Values from experiment

## AlSb (purest material, drift, 300 K)
Experimental results
hole mobility: 420 cm²/(V s)

## TlCl (cubic, 4.8 K)
Experimental results
hole mobility: 67000 cm²/(V s)

## Pb0.8Sn0.2Te (2.6e+19 carriers per cm³, p-type, 1.7e-3 at.% Ag, Hall, 300 K)
Experimental results
hole mobility: 310 cm²/(V s)

## Si (diamond, drift, 300 K)
Experimental results
hole mobility: 480 cm²/(V s)

## Ag6.5Sb6.5Ge37Te50 (1.5e+21 carriers per cm³, rhombohedral, Hall, 300 K)
Experimental results
hole mobility: 5.7 cm²/(V s)

## AgBr (photoholes, drift)
Experimental results
hole mobility: 1 cm²/(V s)

## InSb (drift, 300 K)
Experimental results
hole mobility: 1250 cm²/(V s)

## SiC (P63mc, 1e+16 carriers per cm³, 4H, p-type, acceptor doping 1e16 cm-3, 300 K)
Experimental results
hole mobility: 115 cm²/(V s)

## GaAs (high purity, 300 K)
Experimental results
hole mobility: 400 cm²/(V s)

## SiC (P63mc, 7.6e+14 carriers per cm³, 6H, p-type, Hall)
Experimental results
hole mobility: 19 cm²/(V s)

## CdTe (zincblende, 300 K)
Experimental results
hole mobility: 80 cm²/(V s)

## GaAs (doping 1e15 cm-3, drift, 300 K)
Experimental results
hole mobility: 380 cm²/(V s)

## SnTe (300 K)
Experimental results
hole mobility: 300 cm²/(V s)

## PbSe (halite, 298 K)
Experimental results
hole mobility: 1500 cm²/(V s)

## C (Fd-3m, diamond)
Experimental results
hole mobility: 1300 cm²/(V s)

## AgCl (298 K)
Experimental results
hole mobility: 0.4 cm²/(V s)

## CoSi (semimetal, two-carrier analysis, 4 K)
Experimental results
hole mobility: 160 cm²/(V s)

## In0.84Ga0.16As0.34P0.66 (film, 2.3e+16 carriers per cm³, p-type, Zn-doped, LPE layer on InP, 300 K)
Experimental results
hole mobility: 71 cm²/(V s)

## GaSb (ZnS type)
Experimental results
hole mobility: 1400 cm²/(V s)

## Ba8.00Ga15.97Cu0.014Sn30.02 (I-43m, 1.8e+20 carriers per cm³, type-VIII clathrate, p-type, Hall, 300 K)
Experimental results
hole mobility: 2.73 cm²/(V s)

## ZnO (film, 4e+16 carriers per cm³, p-type, N and Te codoped, 1e21 N per cm3, Hall)
Experimental results
hole mobility: 11 cm²/(V s)

## InSb (F-43m, zincblende, acceptor density about 1e15 cm-3, 300 K)
Experimental results
hole mobility: 1500 cm²/(V s)

## In0.52Al0.48As (1e+17 carriers per cm³, p-type, carriers is acceptor doping, 300 K)
Experimental results
hole mobility: 180 cm²/(V s)

## Si (lightly doped, 300 K)
Experimental results
hole mobility: 475 cm²/(V s)